Measured properties

[measured] C (Fd-3m, diamond): valence band width = 24 eV
[measured] Ga2O3 (C2/m, β): valence band width = 7.37 eV
[measured] RbBr: valence band width = 2.9 eV
[measured] NaI (full width at half maximum): valence band width = 3.3 eV